formula & method & static permittivity \\
\hline
SrGa2S4 (Fddd, orthorhombic) & experiment & 14 \\
Ba3ZnNb2O9 (ceramic, microwave frequency) & experiment & 40 \\
Ge (Fd-3m, diamond, 300 K) & experiment & 16.04 \\
Ta2O5 (film, 16 nm thin ALD film, reduced by thickness) & experiment & 15 \\